Reported measurements

[experimental] Yb (4 K): linear thermal expansion coefficient = 0.1 10⁻⁶/K
[experimental] Ga: linear thermal expansion coefficient = 19.2 10⁻⁶/K
[experimental] Np (Pnma, α, 99.97% purity, 100 K): linear thermal expansion coefficient = 11.1 10⁻⁶/K
[experimental] Si3N4 (ceramic, 96% purity): linear thermal expansion coefficient = 3.2 10⁻⁶/K
[experimental] CuInSe2 (I-42d, chalcopyrite, along a): linear thermal expansion coefficient = 11.4 10⁻⁶/K
[experimental] La0.4Sr0.6Mn0.6Ti0.4O3 (in air, oxygen content 3-δ, 300 to 1270 K): linear thermal expansion coefficient = 11.9 10⁻⁶/K
[experimental] B (polycrystal, 1073 to 1323 K): linear thermal expansion coefficient = 7 10⁻⁶/K
[experimental] Sc (mean coefficient): linear thermal expansion coefficient = 11.4 10⁻⁶/K